Band gap
- PuRu2: 0 eV
- PuRh3: 0 eV